PbBi2Nb2O9 (ceramic) | measured | ferroelectric Curie temperature 833 K
KNbO3 | measured | ferroelectric Curie temperature 690 K
BaTiO3 (ceramic, perovskite, at 1 MHz, over 90% dense) | measured | ferroelectric Curie temperature 393 K
SbSCl0.2I0.8 | measured | ferroelectric Curie temperature 340 K
K3Ta2NbO9 (solid solution KTa2/3Nb1/3O3; highest of three listed transitions) | measured | ferroelectric Curie temperature 241 K
LiCu2O2 (orthorhombic, approximate, polarisation induced by spiral magnetic order) | measured | ferroelectric Curie temperature 23 K
RbHSO4 | measured | ferroelectric Curie temperature 265 K
PbTiO3 (approximate) | measured | ferroelectric Curie temperature 760 K